Laboratory data

| composition | transition pressure [GPa], measured |
|---|---|
| ZrO2 (P21/c, baddeleyite, onset, to orthorhombic Pbca; depends on crystallite size) | 3.5 |
| AlN (P63mc, wurtzite, to rock-salt) | 22.9 |
| C (graphite, to cubic diamond, shock compression of pyrolytic graphite, approximate) | 50 |
| KHSO4 (I, to IV, 473.7 K) | 0.195 |
| (GaSb)0.73(Ge2)0.27 (amorphous, to crystalline, discontinuous crystallization under hydrostatic pressure) | 4.7 |
| Tb4O7 (cubic fluorite, to probably cotunnite structure, 298 K) | 27 |
| GaN (P63mc, wurtzite, to rocksalt, onset on compression, sluggish reverse transformation, 300 K) | 54 |
| TmSe0.32Te0.68 (semiconductor to intermediate-valent metal, electronic transition) | 1.4 |
| SrO (Fm-3m, B1, to B2 (CsCl type)) | 36 |
| Fe2SiO4 (α (olivine), to γ (spinel), 1473 K) | 5.8 |
| K (Im-3m, bcc, to fcc, 298 K) | 11.4 |
| Ge (Fd-3m, diamond, to metallic beta-Sn structure, approximate) | 8 |
| HgS (cinnabar, to NaCl structure) | 20.5 |
| Zn(IO3)2 (III, to phase IV, tentative, structure undetermined, non-hydrostatic) | 13 |
| Hf (hcp (A3), to hexagonal omega phase, Hf(II)) | 38.8 |
| ZrSiO4 (I41/amd, zircon, to reidite, onset on compression, 298 K) | 19.1 |